formula & method & zone-centre TO phonon [cm⁻¹] \\
\hline
CaS & experiment & 229 \\
InP (F-43m, zincblende, 300 K) & experiment & 303.3 \\
C (Fd-3m, diamond, CVD crystal, residual stress about +0.05 GPa, 298 K) & experiment & 1332.2 \\
LiF (Fm-3m, rock-salt) & experiment & 308 \\
BeO (A1) & experiment & 678 \\
RbBr (Fm-3m, film, NaCl structure, 298 K) & experiment & 87.5 \\
Hg0.716Cd0.284Te (F-43m, film, zincblende, CdTe-like mode, 4.2 to 120 K) & experiment & 147 \\
AgCl (Fm-3m, NaCl type) & experiment & 106 \\
AlN (wurtzite, E1, 532 nm excitation, 298 K) & experiment & 669.1 \\
Si (diamond, unstrained bulk) & experiment & 520 \\
C (film, diamond, microwave PECVD coating) & experiment & 1333 \\
CeO2 (Fm-3m, ceramic, fluorite, F1u mode) & experiment & 283 \\
GaN (P63mc, film, wurtzite, E1) & experiment & 563 \\
ZnS (F-43m, zincblende) & experiment & 282 \\
CuI (F-43m, zinc blende, 190 K) & experiment & 128 \\
InN (P63mc, film, 3e+18 carriers per cm³, wurtzite, E1, n-type, in the basal plane) & experiment & 477.3 \\
KI (strongest Lorentz oscillator of two-oscillator fit, 80 K) & experiment & 110 \\
RbI (Fm-3m, rock salt) & experiment & 75.01 \\
LiI (film, 298 K) & experiment & 142 \\
AlN (P63mc, wurtzite, E1, whisker) & experiment & 667 \\
RbF (Fm-3m, NaCl structure, 80 K) & experiment & 163 \\
Si (film, P-doped polycrystalline film, PH3/SiH4 1.0%, partly amorphous, 298 K) & experiment & 515.73 \\
SiC (F-43m, film, 3C, epitaxial film on 4H-SiC, 325 nm excitation, 300 K) & experiment & 798 \\
Si (Fd-3m, diamond, 298 K) & experiment & 521 \\
GaAs & experiment & 268.9 \\
Si (Fd-3m, diamond, 298 K) & experiment & 517 \\
CsI (298 K) & experiment & 63.7 \\
MgO (298 K) & experiment & 394 \\
CuI (F-43m, zincblende) & experiment & 124 \\
GaP (ZnS structure) & experiment & 366 \\
KI & experiment & 103 \\
KCl (film, frequency of maximum absorption) & experiment & 141.5 \\